Experimental results

In the laboratory, VO2 shows a cohesive energy of 5.96 eV per atom.
In the laboratory, Ag (at 0 K) shows a cohesive energy of 2.96 eV per atom.
According to lab measurements, Si (heat of sublimation, approximate) has a cohesive energy of 4.6 eV per atom.
According to lab measurements, Rb (sublimation energy) has a cohesive energy of 0.82 eV per atom.
According to lab measurements, Pr (P63/mmc, dhcp) has a cohesive energy of 3.7 eV per atom.
According to lab measurements, GaP has a cohesive energy of 3.56 eV per atom.
According to lab measurements, Na (bulk heat of sublimation) has a cohesive energy of 1.113 eV per atom.
According to lab measurements, Si (Fd-3m, diamond type) has a cohesive energy of 4.68 eV per atom.
According to lab measurements, La (hexagonal) has a cohesive energy of 4.47 eV per atom.
In the laboratory, Co (P63/mmc, hcp) shows a cohesive energy of 4.39 eV per atom.
According to lab measurements, Cu (sublimation energy) has a cohesive energy of 3.37 eV per atom.
In the laboratory, Os (heat of sublimation at 298 K, 298 K) shows a cohesive energy of 8.12 eV per atom.
According to lab measurements, Ni (heat of sublimation) has a cohesive energy of 4.47 eV per atom.
In the laboratory, Cu (fcc, sublimation energy) shows a cohesive energy of 3.54 eV per atom.
According to lab measurements, AlP (bulk 3D crystal) has a cohesive energy of 4.26 eV per atom.
According to lab measurements, Rb2O (atomization enthalpy at 298 K, from measured heats, 298 K) has a cohesive energy of 2.56 eV per atom.
According to lab measurements, K (heat of sublimation at 0 K, 0 K) has a cohesive energy of 0.94534 eV per atom.
In the laboratory, Am (0 K) shows a cohesive energy of 2.73 eV per atom.
According to lab measurements, Ni (heat of sublimation to atoms) has a cohesive energy of 4.4 eV per atom.
According to lab measurements, Be (tabulated as surface binding energy, taken equal to cohesive energy) has a cohesive energy of 3.32 eV per atom.
In the laboratory, MgH2 shows a cohesive energy of 2.27 eV per atom.
According to lab measurements, Be (0 K) has a cohesive energy of 3.27 eV per atom.
According to lab measurements, Ge (sublimation energy) has a cohesive energy of 3.85 eV per atom.
According to lab measurements, Co has a cohesive energy of 4.6 eV per atom.